Bi0.8Ho0.2FeO3 (ceramic, rhombohedral perovskite, X-ray density, nominal composition) | measured | density 8.19 g/cm³
Sn (Fd-3m, α (cubic), phase stable below 13.2 °C) | measured | density 5.75 g/cm³